CeMg₂ is metallic, so its band gap is 0 eV.

What is the band gap of cerium metal (Ce)? It has none, as it is a metal.

CeRh is a metal ($E_g$ = 0 eV).

CeRuSiH is a metal, with no band gap.